| Material | Band gap (eV) |
|---|---|
| Bi2CrO6 | 2.05 |
| chromium monosilicide | 0 |